According to lab measurements, Ga (orthorhombic (mmm), along b, 298 K) has a resistivity of 7.5 μΩ cm.

According to lab measurements, Fe (99.99%+ purity, 293 K) has a resistivity of 9.71 μΩ cm.